Reported measurements

## Ga (pseudotetragonal, 293 K)
Measured results
heat capacity: 6.18 cal/(mol K)

## AgSCN (thiocyanate, 298 K)
Measured results
heat capacity: 15 cal/(mol K)

## CdSb (298 K)
Measured results
heat capacity: 12.023 cal/(mol K)

## Nd (α, 298.15 K)
Measured results
heat capacity: 6.55 cal/(mol K)

## CuSO4(H2O)1 (298 K)
Measured results
heat capacity: 31.3 cal/(mol K)

## PtS2 (298 K)
Measured results
heat capacity: 15.75 cal/(mol K)

## Cd (298 K)
Measured results
heat capacity: 6.35 cal/(mol K)

## Fe(OH)3 (precipitated, 298 K)
Measured results
heat capacity: 24.3 cal/(mol K)

## CaMgSi2O6 (diopside, 298 K)
Measured results
heat capacity: 37.317 cal/(mol K)

## Ag2O (298.15 K)
Measured results
heat capacity: 15.67 cal/(mol K)

## BaI2 (298.15 K)
Measured results
heat capacity: 18.5 cal/(mol K)

## Mg3N2 (298.15 K)
Measured results
heat capacity: 25 cal/(mol K)

## MgF2 (298 K)
Measured results
heat capacity: 14.72 cal/(mol K)

## Cr3C2 (293 K)
Measured results
heat capacity: 23.53 cal/(mol K)

## Ca3SiO5 (298 K)
Measured results
heat capacity: 41.01 cal/(mol K)

## TaSi2 (298 K)
Measured results
heat capacity: 15.624 cal/(mol K)

## EuB6 (293 K)
Measured results
heat capacity: 21.45 cal/(mol K)

## LaN (293 K)
Measured results
heat capacity: 11 cal/(mol K)

## UO2 (sample contained 0.7% UO3, 300 K)
Measured results
heat capacity: 15.38 cal/(mol K)

## WO2Cl2 (298 K)
Measured results
heat capacity: 24.95 cal/(mol K)

## C (Fd-3m, diamond, constant volume Cv, 293 K)
Measured results
heat capacity: 1.478 cal/(mol K)

## CaI2 (298.15 K)
Measured results
heat capacity: 18.4 cal/(mol K)

## Ca3(PO4)2 (α (high-temperature form), 298 K)
Measured results
heat capacity: 55.35 cal/(mol K)

## EuS (293 K)
Measured results
heat capacity: 11.352 cal/(mol K)

## AlI3 (298 K)
Measured results
heat capacity: 23.64 cal/(mol K)

## FeCl2
Measured results
heat capacity: 18.5 cal/(mol K)

## FePO4(H2O)2 (strengite, 298 K)
Measured results
heat capacity: 43.15 cal/(mol K)

## Si (293 K)
Measured results
heat capacity: 5.11 cal/(mol K)

## ZrCl2 (298 K)
Measured results
heat capacity: 17.35 cal/(mol K)

## CaMg(CO3)2 (dolomite, 298 K)
Measured results
heat capacity: 37.262 cal/(mol K)

## C (graphite, average over range, 273 to 303 K)
Measured results
heat capacity: 2 cal/(mol K)

## Ag (298 K)
Measured results
heat capacity: 6.092 cal/(mol K)